Laboratory data

Researchers measured C0.6H0.4 (amorphous, film, a-C:H, rf-PECVD) and found that its density is 1590 kg/m³.

Researchers measured TmSe0.32Te0.68 and found that its density is 7800 kg/m³.